| composition | standard entropy [J/(mol K)], experimental |
|---|---|
| GaTe (298 K) | 85 |
| CoO (298 K) | 53 |
| AuSn (hexagonal, 298 K) | 98 |
| Zn3N2 | 140 |
| GaP (cubic) | 51 |
| MgSO4(H2O)6 (C2/c, hexahydrite, 298 K) | 348 |
| CuCl (cubic, 298 K) | 84 |
| BiBr3 (298 K) | 182 |
| HgO (red, 298 K) | 70 |
| Ca10(PO4)6Cl2 (chloroapatite, synthetic, 298 K) | 796 |
| Al(NH4)(SO4)2(H2O)12 (cubic, 298.15 K) | 697 |
| HgO (red, orthorhombic, 298 K) | 70 |
| Ag2FeSnSe4 (298 K) | 327 |
| NiGa2O4 (298 K) | 130 |
| NaAs2 (298.15 K) | 100 |
| Ga2O3 (monoclinic, 298 K) | 85 |
| Sb4O6 (orthorhombic, 298 K) | 246 |
| ZnSeO4(H2O)6 (298.15 K) | 417 |
| HgS (red, 298.15 K) | 82 |
| TlBr (298.15 K) | 120 |
| Ag2CO3 | 167 |
| KClO3 (298 K) | 143 |
| OsO2 (tetragonal, 298 K) | 52 |
| Mo (298 K) | 29 |